Laboratory data

As measured, H2O (hexagonal ice, larger cell holding 12 H2O) is found to have a unit cell of a = 7.84 Å, c = 7.37 Å. TlSbS2 (weissbergite, triclinic) was studied experimentally, and its unit cell equals a = 11.8 Å, b = 6.4 Å, c = 6.1 Å. As measured, DyRe2 (P63/mmc, MgZn2 type (C14)) is found to have a unit cell of a = 5.39 Å, c = 8.79 Å. As measured, Ni(NH3)6Br2 (K2PtCl6 type) is found to have a unit cell of a = 10.34 Å. As measured, MgMnGeO4 (Fd-3m, spinel, quenched from 35 kbar and 1200 C) is found to have a unit cell of a = 8.4 Å. As measured, Nd2Sn2O7 (Fd-3m, pyrochlore) is found to have a unit cell of a = 10.56 Å. Ce (β hcp, 298 K) was studied experimentally, and its unit cell equals a = 3.65 Å.